Measured properties

Si (band curvature, light holes, 298 K) | experimental | hole mass 0.16 m_e
CdTe (magnetic field along <111>, mass in plane normal to field, light holes) | experimental | hole mass 0.12 m_e
GaN (P63mc, wurtzite, heavy holes, 300 K) | experimental | hole mass 0.5 m_e
InSb (1e+14 carriers per cm³, along [110], 10 to 65 K) | experimental | hole mass 0.42 m_e
Ge (approximate, anisotropy ignored, light holes) | experimental | hole mass 0.04 m_e
InAs (heavy holes, 300 K) | experimental | hole mass 0.41 m_e
ZnSe (2.1 to 200 K) | experimental | hole mass 0.75 m_e
Cu2S (7.4e+19 carriers per cm³, 300 K) | experimental | hole mass 0.58 m_e
PbTe (halite, density-of-states) | experimental | hole mass 0.14 m_e
PbS (Fm-3m, NaCl type, density-of-states, single valley) | experimental | hole mass 0.084 m_e
GaAs (light holes, 2 to 77 K) | experimental | hole mass 0.082 m_e
Bi2Te3 (principal mass m2 of valley ellipsoid, p-type, along ellipsoid principal axis 2) | experimental | hole mass 0.051 m_e
GaN (P63mc, wurtzite, approximate, heavy holes) | experimental | hole mass 1 m_e
GaTe (monoclinic) | experimental | hole mass 1.3 m_e
Sb2Te3 (p-type, one type of hole, along c) | experimental | hole mass 0.59 m_e
CdS (hexagonal, from low-temperature measurements) | experimental | hole mass 0.8 m_e